## FeOOH
Experimental results
bulk modulus: 111 GPa

## Mg2SiO4 (adiabatic, 1700 K)
Experimental results
bulk modulus: 103.7 GPa

## KH (6-coordinate)
Experimental results
bulk modulus: 15.6 GPa

## USb (6-coordinated)
Experimental results
bulk modulus: 62 GPa